Reported measurements

## Cs2MoOS3 (Pnma, shorter of two Mo-S distances, for Mo-S)
Experimental results
bond length: 2.176 Å

## Hf (P63/mmc, hcp, for Hf-Hf, 298 K)
Experimental results
bond length: 3.13 Å

## Ti (hcp, for Ti-Ti, 298 K)
Experimental results
bond length: 3 Å

## TbNiC2 (for Tb-Ni)
Experimental results
bond length: 2.961 Å

## Y0.6Pr0.4Ba2Cu3O7 (orthorhombic, Y-O(3) bond, shared Y/Pr site, for Y-O)
Experimental results
bond length: 2.412 Å

## CuFeO2 (R-3m, delafossite, for Cu-O)
Experimental results
bond length: 1.835 Å

## Au (fcc, derived from the lattice constant, for Au-Au, 298 K)
Experimental results
bond length: 2.884 Å

## ZrS2 (CdX2 type, for Zr-S)
Experimental results
bond length: 2.56 Å

## AgO (P21/c, Ag2 (Ag2+) site, shorter pair, for Ag-O)
Experimental results
bond length: 2.023 Å

## KH (Fm-3m, rock-salt, for K-H)
Experimental results
bond length: 2.85 Å

## InAs (F-43m, zincblende, for In-As)
Experimental results
bond length: 2.61 Å

## SnWO4 (polycrystal, α, RDF peak of four nearest O in distorted WO6 octahedron, 0 GPa, for W-O, 298 K)
Experimental results
bond length: 1.8 Å